[experimental] NiO (bulk (lattice) diffusion, for Ni): diffusion prefactor D0 = 0.022 cm²/s
[experimental] Si (interstitial diffusion, intrinsic Si, for Cr, 1173 to 1523 K): diffusion prefactor D0 = 0.01 cm²/s
[experimental] Fe (polycrystal, α, for C, 889 to 1117 K): diffusion prefactor D0 = 2.2 cm²/s
[experimental] Zr (β (bcc), low-temperature term of two-exponential fit, for Zr): diffusion prefactor D0 = 0.000252 cm²/s